{"formula": "InP (film, 2.3e+16 carriers per cm³, n-type epilayer, unintentionally doped, Hall)", "source": "experimental", "electron mobility [cm²/(V s)]": 3240}
{"formula": "ZnO (film, 4.9e+20 carriers per cm³, Al-doped, 4.6 at.% Al, rf+dc magnetron sputtered, 2 um thick, Hall)", "source": "experimental", "electron mobility [cm²/(V s)]": 42}
{"formula": "Si (doping 1e14 to 1e15 cm-3, 300 K)", "source": "experimental", "electron mobility [cm²/(V s)]": 1400}
{"formula": "Bi2Te3 (2.5e+17 carriers per cm³, n-type, Te-doped, approximate, 4.2 K)", "source": "experimental", "electron mobility [cm²/(V s)]": 200000}
{"formula": "GaN (2.8e+18 carriers per cm³, n-type, Ge-doped, unirradiated, Hall)", "source": "experimental", "electron mobility [cm²/(V s)]": 253}
{"formula": "AlAs0.16Sb0.84 (film, 1.8e+16 carriers per cm³, n-type, Te-doped, MBE, Hall, 77 K)", "source": "experimental", "electron mobility [cm²/(V s)]": 210}
{"formula": "Ga0.47In0.53As (high-purity, undoped)", "source": "experimental", "electron mobility [cm²/(V s)]": 8900}
{"formula": "SiC (hexagonal, c = 1.5117 nm)", "source": "experimental", "electron mobility [cm²/(V s)]": 480}
{"formula": "GaN (film, 4e+16 carriers per cm³, 74 um thick HVPE layer, ZnO-pretreated sapphire, Hall, 120 K)", "source": "experimental", "electron mobility [cm²/(V s)]": 2250}
{"formula": "GaAs (intrinsic, 290 K)", "source": "experimental", "electron mobility [cm²/(V s)]": 7600}
{"formula": "ZnO (3e+17 carriers per cm³, hydrothermally grown)", "source": "experimental", "electron mobility [cm²/(V s)]": 125}
{"formula": "Ge (lattice mobility, intrinsic material, drift, 300 K)", "source": "experimental", "electron mobility [cm²/(V s)]": 3900}